## Be2Ca(PO4)2 (at 589 nm, least principal value)
Lab-measured results
refractive index: 1.595

## TiO2 (film, at 550 nm, indicative, varies with preparation)
Lab-measured results
refractive index: 2.318

## GaAs (at 400 nm, pseudo-optical function, no overlayer correction)
Lab-measured results
refractive index: 4.373

## Na12Mg7(SO4)13(H2O)15 (R-3, at 589 nm, loeweite, along c)
Lab-measured results
refractive index: 1.471

## ZnSe (polycrystal, at 1000 nm)
Lab-measured results
refractive index: 2.491

## LaCl3 (at 350 nm, Ce-doped)
Lab-measured results
refractive index: 2.05

## Zr(SO4)2(H2O)4 (Fddd, at 589 nm, zircosulfate, orthorhombic, greatest principal value)
Lab-measured results
refractive index: 1.674

## LiTaO3 (R3c, at 4000 nm, in the basal plane, 298 K)
Lab-measured results
refractive index: 2.0335

## CaCO3 (R-3c, at 589 nm, calcite, relative to air, in the basal plane, 293 K)
Lab-measured results
refractive index: 1.6583

## ZnS (at 800 nm, cubic, -43m)
Lab-measured results
refractive index: 2.315

## CsI (at 1000 nm, 293 K)
Lab-measured results
refractive index: 1.7576

## MgF2 (at 4000 nm)
Lab-measured results
refractive index: 1.3526

## NiCl2(H2O)6 (at 589 nm, monoclinic, single value listed)
Lab-measured results
refractive index: 1.57

## MgF2 (at 750 nm, in the basal plane)
Lab-measured results
refractive index: 1.375

## ZnSO4(H2O)7 (at 486.1 nm, goslarite, greatest principal value)
Lab-measured results
refractive index: 1.4897

## K2Mg(SO4)2(H2O)6 (P21/c, at 589 nm, picromerite, least principal value)
Lab-measured results
refractive index: 1.46